Reported measurements

Zn(OH)2 (rhombic) | measured | density 3.053 g/cm³
As (298 K) | measured | density 5.75 g/cm³
Mg2NF (I41/amd, powder, tetragonal, X-ray density) | measured | density 3.07 g/cm³
Ru2Si3 (tetragonal) | measured | density 6.83 g/cm³
Mn3Al2Si3O12 (Ia-3d, spessartine garnet) | measured | density 4.172 g/cm³
CuSeO3(H2O)2 (P21/c, clinochalcomenite) | measured | density 3.42 g/cm³
Cu2SO3(H2O) (hexagonal, white form, 288 K) | measured | density 3.83 g/cm³
SrS2O3(H2O)5 (monoclinic) | measured | density 2.202 g/cm³
Fe2O3 (R-3c, hematite) | measured | density 5.24 g/cm³
La2.1Pb2Bi5.9S14 (orthorhombic, calculated from X-ray cell) | measured | density 6.553 g/cm³
Pu (monoclinic, theoretical density, 298 K) | measured | density 19.86 g/cm³
CaMgAsO4OH (P212121, adelite, calculated from X-ray cell) | measured | density 3.79 g/cm³
MnS (293 K) | measured | density 4.04 g/cm³
PbFe6(SO4)4(OH)12 (R-3m, plumbojarosite) | measured | density 3.64 g/cm³
As2S3 (P21/c, orpiment, given as specific gravity) | measured | density 3.49 g/cm³
BaFe12O19 (P63/mmc, powder, magnetoplumbite-type hexagonal, X-ray density) | measured | density 5.304 g/cm³
SrZnSiSe4 (orthorhombic, calculated from X-ray cell) | measured | density 4.503 g/cm³
Ho (hcp) | measured | density 8.76 g/cm³
Fe2(PO4)O (Pnma, α) | measured | density 4.039 g/cm³
Te (hexagonal, 293 K) | measured | density 6.24 g/cm³
LuCl3 (C2/m, monoclinic, Ce-doped) | measured | density 4 g/cm³
FeWO4 (monoclinic, 298 K) | measured | density 7.51 g/cm³
S (native sulphur, 290 K) | measured | density 2 g/cm³
Mg5(SiO4)2F2 (P21/c, chondrodite, X-ray density) | measured | density 3.18 g/cm³
K2HgSnSe4 (tetragonal, X-ray density, 203 K) | measured | density 5.237 g/cm³
SiC (ceramic, α, sintered) | measured | density 3.2 g/cm³
NiSb2(OH)12(H2O)6 (bottinoite, measured specific gravity) | measured | density 2.83 g/cm³
Ca2SiO4 (P21/c, powder, β (larnite), 298 K) | measured | density 3.32 g/cm³
Hf (given as specific gravity) | measured | density 13.31 g/cm³
Ca(UO2)4(PO4)2(OH)4(H2O)7 (Cmcm, phosphuranylite, approximate value) | measured | density 4.1 g/cm³
Na1.71Mg0.71Al10.29O17 (β''-Al2O3) | measured | density 3.303 g/cm³
V (293 K) | measured | density 6.03 g/cm³